composition & method & Schottky barrier for electrons [eV] \\
\hline
ZnSe (n-type, highest reported value, with In, 300 K) & experiment & 0.91 \\
SiC (P63mc, (0001) face, 6H, n-type, Si-face, as-deposited contact, with Ti) & experiment & 0.88 \\
GaN (P63mc, (0001) face, 2H, n-type, laterally homogeneous, image-force lowering not corrected, with Au) & experiment & 1 \\
CdS (with Au) & experiment & 0.67 \\
HfO2 (film, polycrystalline ALD film, with TiN) & experiment & 2.6 \\
CdP2 (2e+17 carriers per cm³, n-type, electrochemically deposited metal, cleaved surface, with Ni) & experiment & 0.9 \\
GaAs (vacuum-cleaved surface, with Al, 77 K) & experiment & 0.88 \\
ZnO (n-type, sputtered W, annealed at 700 C, ozone cleaned, with W) & experiment & 0.49 \\